W (at 2000 nm, polished, near-normal incidence) | measured | reflectance 90 %
NaFeS2(H2O)2 (C2/c, at 580 nm, erdite, R2, maximum of bireflectance) | measured | reflectance 23 %
Sb2S3 (at 540 nm, stibnite, maximum) | measured | reflectance 48 %
Ge (at 545 nm) | measured | reflectance 52 %
W (at 10000 nm, largest of several measurements, 300 K) | measured | reflectance 97 %
FeAsS (P21/c, arsenopyrite, green light, greatest principal value) | measured | reflectance 51 %
CaF2 (Fm-3m, fluorite, visible light) | measured | reflectance 3 %
Cu9S5 (at 625 nm, digenite, mean over natural samples, polished section, unpolarised) | measured | reflectance 19 %
Sb2S3 (Pnma, at 700 nm, stibnite, R1, lower of the two polarised reflectances) | measured | reflectance 31 %
Ni11As8 (at 625 nm, maucherite, in air, unpolarised, mean over grains) | measured | reflectance 54 %
Cr (film, at 220 nm, normal incidence, mirror coating) | measured | reflectance 40 %
PbSe (at 650 nm, clausthalite, natural mineral, may contain some S) | measured | reflectance 47 %
AgBr (at 83000 nm, residual-ray band) | measured | reflectance 26 %
FeTiO3 (at 546 nm, ilmenite, natural mineral, along c) | measured | reflectance 17 %
Ni (at 1000 nm) | measured | reflectance 72 %
Cu3AsS4 (at 400 nm, enargite, unpolarised, mean over many grains, natural mineral) | measured | reflectance 27 %
Zr (at 600 nm, electron-beam melted, polished, rms roughness 0.19 um, 298 K) | measured | reflectance 48 %
AgPbSbS3 (P21/c, at 640 nm, freieslebenite, R1, lower reflectance of anisotropic section) | measured | reflectance 35 %
Ag3SbS3 (R3c, at 700 nm, pyrargyrite, R2, higher of two polarised reflectances) | measured | reflectance 28 %
Ag (at 546 nm) | measured | reflectance 94 %
Cu (at 2000 nm, polished or electroplated surface, near-normal incidence) | measured | reflectance 96 %
Pd4Cu3Zn (at 470 nm, bortnikovite, tetragonal, natural mineral with minor Pt and Fe) | measured | reflectance 57 %
NaFeS2(H2O)2 (C2/c, at 640 nm, erdite, R2, maximum of bireflectance) | measured | reflectance 35 %
K2Cu3FeS4 (at 640 nm, murunskite, tetragonal) | measured | reflectance 23 %